[experimental] KCl (polycrystal, pressed at 8,900 atm, 83 K): thermal conductivity = 40 W/(m K)